Laboratory data

According to lab measurements, YBa2Cu3O6.91 has a superconducting temperature of 95 K.
In the laboratory, Zr3Ir shows a superconducting temperature of 2.1 K.
According to lab measurements, LaRh5 has a superconducting temperature of 1.6 K.
According to lab measurements, ZrNi1.5V0.5 (Fd-3m, Cu2Mg type) has a superconducting temperature of 0.43 K.
In the laboratory, BiCe0.1F0.5La0.1Nd0.3Pr0.2S2Sm0.3O0.5 (P4/nmm) shows a superconducting temperature of 4.5 K.
In the laboratory, YBa2Cu3O6.85 (film, epitaxial on SrTiO3(001), rapidly cooled, oxygen content from c parameter) shows a superconducting temperature of 90 K.
According to lab measurements, Bi2Sr2CaCu2O8 (Bi-2212, slightly overdoped) has a superconducting temperature of 77 K.
In the laboratory, CeIrIn5 (tetragonal) shows a superconducting temperature of 0.4 K.
In the laboratory, Mo2Re3 shows a superconducting temperature of 6.5 K.
According to lab measurements, V3Ga (approximate value) has a superconducting temperature of 14 K.
In the laboratory, Lu1.2Mo6Se8 (Chevrel phase, rhombohedral) shows a superconducting temperature of 6.2 K.
In the laboratory, (Cu0.5C0.5)Ba2Ca3Cu4O11 (P4/mmm, maximum Tc, oxygen content 11+δ) shows a superconducting temperature of 117 K.